BN (cubic, four-coordinate structure) by measurement -> cohesive energy 309 kcal/mol
Na (Im-3m, bcc, heat of sublimation) by measurement -> cohesive energy 26.9 kcal/mol
Mo (heat of sublimation at 0 K, 0 K) by measurement -> cohesive energy 155 kcal/mol
CaS by measurement -> cohesive energy 222 kcal/mol
Cr (enthalpy of formation of gaseous atoms, 298 K) by measurement -> cohesive energy 95 kcal/mol
Fe (sublimation enthalpy at 298 K, 298 K) by measurement -> cohesive energy 95.2 kcal/mol
Zn (heat of sublimation at melting point) by measurement -> cohesive energy 30.6 kcal/mol
Mo (heat of sublimation at 25 C, 298 K) by measurement -> cohesive energy 156 kcal/mol
Re (heat of sublimation at 25 C, 298 K) by measurement -> cohesive energy 189 kcal/mol
Lu (300 K) by measurement -> cohesive energy 99 kcal/mol
Sm (enthalpy of atomization at 298 K, 298 K) by measurement -> cohesive energy 49.4 kcal/mol
Ca (heat of atomization at 298 K, 298 K) by measurement -> cohesive energy 42.2 kcal/mol
Nb (heat of sublimation to free atoms, 298 K) by measurement -> cohesive energy 184 kcal/mol
Be (standard enthalpy of formation of gaseous atoms) by measurement -> cohesive energy 76.63 kcal/mol
Ru (hcp, heat of sublimation) by measurement -> cohesive energy 155 kcal/mol
W (standard sublimation enthalpy) by measurement -> cohesive energy 200 kcal/mol